Values from experiment

When Co (polycrystal, ferromagnetic range, for V, 1388 K) is measured, the diffusion coefficient is 2.46e-11 cm²/s.
When Zr (α, for Ni, 1023 K) is measured, the diffusion coefficient is 4e-07 cm²/s.